Experimental results

compound & method & work function [eV] \\
\hline
W ((110) face) & experiment & 5.26 \\
Cu ((111) face) & experiment & 4.9 \\
Ir (fcc) & experiment & 5.4 \\
Cu ((110) face) & experiment & 4.48 \\
Cs (photocathode, photoelectric threshold) & experiment & 1.9 \\
Cu & experiment & 4.36 \\
ZrB2 & experiment & 3.94 \\
Ru (P63/mmc, (0001) face, hcp) & experiment & 5.4 \\
Ag ((100) face) & experiment & 4.64 \\
Re (clean surface) & experiment & 5.1 \\
Si & experiment & 4.37 \\
Os & experiment & 5.5 \\
Ag (film, vacuum-deposited electrode) & experiment & 4.68 \\
Pt (polycrystal) & experiment & 5.64 \\
Al ((110) face, fcc) & experiment & 4.28 \\
Ni ((100) face) & experiment & 4.84 \\